[experimental] La1.87Ba0.13CuO4 (P42/ncm, low-temperature tetragonal (LTT), 30 K): unit cell = a = 5.35 Å, c = 13.23 Å
[experimental] LiB3O5: unit cell = a = 8.46 Å, b = 7.38 Å, c = 5.13 Å
[experimental] SiO2 (α-tridymite, monoclinic): unit cell = a = 18.45 Å, b = 4.99 Å
[experimental] BeK(PO3)3: unit cell = a = 7.84 Å, b = 8.61 Å, c = 11.4 Å
[experimental] SrMg(CO3)2 (hexagonal axes): unit cell = a = 4.91 Å, c = 16.44 Å
[experimental] Hg0.85S0.15Ba2CuO4.3 (P4/mmm, powder, Hg-1201 type, nominal x=0.15, as prepared, extra interstitial oxygen not counted in formula): unit cell = a = 3.9 Å
[experimental] KMg3AlSi3O10(OH)2 (powder, biotite): unit cell = a = 5.31 Å, b = 9.2 Å, c = 10.31 Å
[experimental] Mn(OH)2 (pyrochroite): unit cell = a = 3.32 Å, c = 4.73 Å
[experimental] YbNiB4 (YCrB4 type, 298 K): unit cell = c = 3.38 Å
[experimental] LiAlO2 (P41212, γ): unit cell = a = 5.17 Å, c = 6.27 Å
[experimental] Cu5FeS4 (high-bornite, cubic, natural specimen, 513 K): unit cell = a = 5.5 Å
[experimental] Fe (Im-3m, bcc, high-temperature bcc phase, above 1394 °C): unit cell = a = 2.93 Å